Experimental results

HgTe (film, with CdTe, 5 K) | measured | size of the valence band offset 580 meV